Values from experiment

Experiment gives Fe4C (Fe4N type, cube-face Fe site; ordered regions in aged martensite, for Fe, 80 K) a hyperfine field of 280 kOe.